## BeAl2O4 (chrysoberyl, along normal to optic axial plane, 313 K)
Experimental results
linear thermal expansion coefficient: 6.02 10⁻⁶/K

## Ca (fcc, 293 to 373 K)
Experimental results
linear thermal expansion coefficient: 23 10⁻⁶/K

## BeO (ceramic, 99.5% BeO substrate ceramic, 298 to 673 K)
Experimental results
linear thermal expansion coefficient: 7.5 10⁻⁶/K

## VB2
Experimental results
linear thermal expansion coefficient: 7.56 10⁻⁶/K